Experimental results

Experiment gives Nb a bulk modulus of 168 GPa.

Experiments find that Na (bcc) has a bulk modulus of 6.4 GPa.

Experiments find that Mg3.38Al1.24Si3.38O12 (garnet (pyrope-majorite), isothermal) has a bulk modulus of 160 GPa.

Experiment gives CoO (polycrystal, cubic, polycrystal average from single-crystal data, 293 K) a bulk modulus of 185 GPa.

Experiment gives W a bulk modulus of 333 GPa.

Experiment gives InSb (from single-crystal elastic constants, 400 K) a bulk modulus of 42.1 GPa.

Experiments find that Li2O (Fm-3m, room temperature or extrapolated to static limit) has a bulk modulus of 89 GPa.

Experiment gives NaCl (isothermal, 300 K) a bulk modulus of 23.5 GPa.

Experiments find that AlSb (6-coordinate, high-pressure phase) has a bulk modulus of 105 GPa.

Experiments find that Li (bcc) has a bulk modulus of 11.5 GPa.

Experiments find that NaCl (Fm-3m, halite) has a bulk modulus of 25 GPa.

Experiment gives MgSiO3 (ilmenite) a bulk modulus of 210 GPa.

Experiment gives Au a bulk modulus of 165 GPa.

Experiments find that (Ca0.87Mg0.59Fe0.21Ti0.06Al0.17)(Si1.72Al0.28)O6 (C2/c, fassaite) has a bulk modulus of 114 GPa.

Experiments find that PbF2 (Pnma, cotunnite type) has a bulk modulus of 66 GPa.

Experiments find that (Mg0.85Fe0.11)2H0.16SiO4 (Fd-3m, ringwoodite (γ, spinel structure), isothermal, hydrous, third-order Birch-Murnaghan fit to 45 GPa) has a bulk modulus of 175 GPa.

Experiments find that ZnS (α) has a bulk modulus of 74 GPa.

Experiments find that Al65Cu20Fe15 (icosahedral quasicrystal, 298 K) has a bulk modulus of 104 GPa.

Experiment gives Ir (298 K) a bulk modulus of 358 GPa.

Experiment gives Os (polycrystal, 298 K) a bulk modulus of 373 GPa.

Experiment gives Bi2Sr2CaCu2O8 (adiabatic) a bulk modulus of 70 GPa.

Experiment gives H2O (hexagonal ice, adiabatic, Hill average from single-crystal elastic constants, 200 K) a bulk modulus of 9.6 GPa.

Experiment gives Fe3Al2Si3O12 (powder, almandine, isothermal) a bulk modulus of 190 GPa.

Experiments find that Er (P63/mmc, hcp, adiabatic) has a bulk modulus of 44.913 GPa.

Experiments find that As4S3 (dimorphite) has a bulk modulus of 17 GPa.

Experiment gives Fe2SiO4 (adiabatic, 700 K) a bulk modulus of 129.3 GPa.

Experiments find that Pd (Fm-3m, fcc, adiabatic, approximate) has a bulk modulus of 189 GPa.

Experiment gives MgAl2O4 (Pnma, calcium ferrite type, equation-of-state fit, K' fixed to 4) a bulk modulus of 213 GPa.

Experiment gives CuZn a bulk modulus of 116 GPa.

Experiments find that La2CuO4 (polycrystal, high-density powder samples, 298 K) has a bulk modulus of 114.5 GPa.

Experiment gives Mg1.89Si0.97H0.33O4 (Fd-3m, hydrous ringwoodite, adiabatic, aggregate average) a bulk modulus of 155 GPa.

Experiments find that NaF (Fm-3m, NaCl structure, Murnaghan fit to 45 kbar) has a bulk modulus of 46.74 GPa.